| formula | superconducting temperature [K], measured |
|---|---|
| PbMo5.1S6 (Chevrel) | 14.4 |
| Eu1.85Ce0.15CuO4 (T', fired at 1100 C or above, annealed in argon) | 12.9 |
| Cs0.32WO3 (hexagonal tungsten bronze, onset) | 1.12 |
| Lu0.6Ca0.4Ba1.6Sr0.4Cu3O6.7 (powder, RE-123 structure, onset of diamagnetic shielding, approximate value, oxygen content approximate, overdoped) | 70 |
| La0.83Ba1.66Cu3O7 (La-123 structure) | 47.5 |
| HgBa2CaCu2O7 | 128 |
| Bi2Sr2Ca2Cu3O10 (film, 2223, zero resistance) | 104 |
| Hg (solid, isotopic mass 199.5 u) | 4.185 |
| HgBa2Ca2Cu3O8 (P4/mmm, Hg-1223, approximate) | 134 |
| NbTaTiZrGe (Im-3m, bcc) | 8.4 |
| W5Si3 | 2.84 |
| Mo2Re | 10.8 |
| YBa2Cu3O7 (bulk, slightly oxygen deficient (O7-delta)) | 92 |
| BaBi0.25Pb0.75O3 (perovskite) | 11 |
| HoMo6S8 (zero resistance; reentrant to normal state at lower temperature) | 1.57 |
| Tl0.5Pb0.5Sr1.6Ba0.4Ca2Cu3O9 (film, 1223, zero resistance, epitaxial on LaAlO3, nominal composition) | 108 |
| SrTiO3 (needs carrier doping) | 0.3 |
| Li2Pd3B (P4332) | 7 |
| TlBa1.2La0.8CuO5 (maximum for 40% La substitution) | 40 |
| Nb (amorphous, amorphous or highly disordered) | 5.7 |
| CaFe0.95Ni0.05AsF (P4/nmm, ZrCuSiAs structure) | 15 |
| Tc | 8 |
| Be | 0.02316 |
| ZrN (Fm-3m, NaCl type, 3.5% vacancies) | 10.7 |
| Nb3Rh0.7Au0.3 (Pm-3n, Cr3Si type) | 4.6 |
| GdMo6Se8 | 5.8 |
| Hf10Ir10Re60Ta10W10 (I-43m) | 4 |
| Bi2Sr2Ca3Cu4O12 (film, as-grown MBE film, cation ratio off ideal, oxygen content not determined) | 75 |
| Ti0.9Ru0.1 (as-cast) | 3.4 |
| Zr5Pb3 | 4.6 |
| YBa2Cu3O6.85 (powder, orthorhombic Y123) | 92.5 |
| Ba0.6K0.4Fe2As2 (approximate) | 38 |